In the laboratory, AlN (P63mc, wurtzite, A1) shows a zone-centre LO phonon of 890 cm⁻¹.
In the laboratory, CdS0.017Te0.983 (film, CdS-like LO mode of alloy) shows a zone-centre LO phonon of 254 cm⁻¹.